Values from experiment

[lab-measured] KAlSi3O8 (microcline): unit cell = a = 8.54 Å, b = 12.97 Å, c = 7.22 Å
[lab-measured] Er3CrS6 (orthorhombic): unit cell = a = 13.12 Å, b = 16.37 Å, c = 3.64 Å
[lab-measured] HgBa2Ca2Cu3O8 (P4/mmm, Hg-1223): unit cell = a = 3.85 Å, c = 15.95 Å
[lab-measured] C15CoCl2.07 (stage 2 graphite intercalation compound, c-axis identity period (layer repeat)): unit cell = c = 12.85 Å
[lab-measured] Cd3Sb2 (monoclinic): unit cell = a = 7.2 Å, b = 13.51 Å, c = 6.16 Å
[lab-measured] CuScS2 (P3m1, trigonal): unit cell = a = 3.733 Å
[lab-measured] MnSb2S4 (295 K): unit cell = a = 11.456 Å, b = 3.819 Å, c = 14.355 Å
[lab-measured] Pb0.9Mn0.1Se (Fm-3m, NaCl type, at solubility limit at 720 C): unit cell = a = 6.092 Å
[lab-measured] Cs (Im-3m, bcc, 298 K): unit cell = a = 6.14 Å
[lab-measured] MnZn3 (P63/mmc, ε', Ni3Sn type, hcp subcell, metastable quenched phase): unit cell = a = 2.75 Å
[lab-measured] BaTiO3 (film, tetragonal, compressively strained 100 nm film on LaNiO3/Si, 298 K): unit cell = a = 3.955 Å, c = 4.056 Å
[lab-measured] Mn (γ, face-centred tetragonal A6, face-centred tetragonal cell, 298 K): unit cell = a = 3.782 Å, c = 3.533 Å
[lab-measured] Ba3MnNb2O9 (ceramic, perovskite, pseudocubic cell): unit cell = a = 4.113 Å
[lab-measured] Mg5(CO3)4(OH)2(H2O)4 (hydromagnesite): unit cell = a = 10.11 Å, b = 8.94 Å, c = 8.38 Å
[lab-measured] H3PaO(SO4)3 (hexagonal): unit cell = a = 9.439 Å, c = 5.506 Å
[lab-measured] SiO2 (P41212, low cristobalite, from used silica brick): unit cell = a = 4.973 Å, c = 6.927 Å
[lab-measured] KYbO2 (R-3m, powder, α-NaFeO2 type): unit cell = a = 3.39 Å, c = 18.49 Å
[lab-measured] Sr10(SiO4)2(PO4)2(SO4)2F2 (hexagonal, along c): unit cell = c = 7.33 Å
[lab-measured] Bi2O3 (cubic): unit cell = a = 10.245 Å
[lab-measured] MoC0.67 (Fm-3m, α, B1 type, 40 at.% C): unit cell = a = 4.28 Å
[lab-measured] Mg(NH3)6(ClO4)2 (Fm-3m, K2PtCl6 type (J1_1)): unit cell = a = 11.55 Å
[lab-measured] Pr2Co14BH3.5 (P42/mnm, tetragonal, 298 K): unit cell = a = 8.72 Å, c = 11.94 Å
[lab-measured] Tl2Ba2CaCu2O8 (polycrystal, tetragonal Tl(2212)): unit cell = a = 3.854 Å, c = 29.322 Å
[lab-measured] Mn1.2Fe1.8O4 (Fd-3m, spinel, 1523 K): unit cell = a = 8.617 Å